Values from experiment

Task: give the experimental result for Kr (solid, fit at T near theta/2, calorimetric).
Answer: Debye temperature 60 K

Q: What Debye temperature has been measured for W (Im-3m, bcc, 298 K)?
A: 312 K.

Task: give the experimental result for K (low-temperature limit where available, calorimetric).
Answer: Debye temperature 91 K

Task: give the experimental result for Bi (Debye curve fitted where Cm = half of 3R, calorimetric).
Answer: Debye temperature 120 K

Task: give the experimental result for AlN (298 K).
Answer: Debye temperature 1150 K

Task: give the experimental result for Al (from temperature dependence of inelastic neutron scattering, 33-298 K, error 50 K).
Answer: Debye temperature 389 K

Q: What Debye temperature has been measured for VC0.88 (calorimetric)?
A: 659 K.

Task: give the experimental result for La (from heat capacity at T near half the Debye temperature, calorimetric).
Answer: Debye temperature 130 K

Task: give the experimental result for Y3Al5O12 (Ia-3d, garnet, elastic).
Answer: Debye temperature 747 K

Q: What Debye temperature has been measured for ZrB2 (P6/mmm)?
A: 585 K.

Task: give the experimental result for ZnSe.
Answer: Debye temperature 273 K

Q: What Debye temperature has been measured for Be (low-temperature limit, calorimetric)?
A: 1481 K.